Values from experiment

compound & method & refractive index \\
\hline
CuCl2(H2O)2 (at 589 nm, middle principal value, 298 K) & experiment & 1.684 \\
ZnF2(Pb5(CrO4)3SiO4)2 (P1, at 589 nm, hemihedrite, greatest principal value, 298 K) & experiment & 2.65 \\
CaV6O16(H2O)9 (at 589 nm, hewettite, least principal value) & experiment & 1.77 \\
BaSO4 (at 589 nm, barite, birefringent, single value) & experiment & 1.63 \\
SiO2 (amorphous, film, photo-CVD film from SiH4/N2O) & experiment & 1.47 \\
BeAl2O4 (chrysoberyl, Cr-doped, along b) & experiment & 1.748 \\
Na2Ca2Si3O9 (at 589 nm, in the basal plane) & experiment & 1.596 \\
Ca3Fe4(AsO4)4(OH)6(H2O)3 (at 589 nm, mazapilite, natural mineral, along c) & experiment & 1.815 \\
Na2B5O8(OH)(H2O) (P21/c, at 589 nm, biringuccite, middle principal value) & experiment & 1.539 \\
FeOOH (Pnma, at 589 nm, goethite, greatest principal value) & experiment & 2.415 \\
In2S3 (γ, Sb-doped, 300 K) & experiment & 2.84 \\
CdSe (at 299792 nm, in the basal plane) & experiment & 3.1163 \\